C (at 10000 nm, diamond) | experimental | refractive index 2.4